Experimental results

KY(WO4)2 by measurement -> melting point 1080 °C
W0.61C0.39 (Fm-3m, B1 type, γ) by measurement -> melting point 2747 °C
VC (Fm-3m, NaCl type) by measurement -> melting point 2648 °C
TiO2 (P42/mnm, rutile) by measurement -> melting point 1843 °C
Y4GeO8 by measurement -> melting point 2000 °C
BBr3 by measurement -> melting point -44 °C
BF3NH3 by measurement -> melting point 180 °C
NiTi (shape-memory alloy, 55% Ni 45% Ti) by measurement -> melting point 1310 °C